Experimental results

[measured] KNiF3 (Pm-3m, cubic perovskite, G-type): magnetic order = antiferromagnetic
[measured] LaFe4As12 (polycrystal, filled skutterudite): magnetic order = ferromagnetic